Laboratory data

| formula | defect level above the valence band [meV], lab-measured |
|---|---|
| GaN (acceptor, Be-implanted and annealed, for Be) | 127 |
| GaAs (acceptor, As site, low temperature, for Sn) | 167 |